CuAu (P4/mmm, tetraauricupride, C-centred tetragonal cell, Z=2) by measurement -> unit cell a = 3.98 Å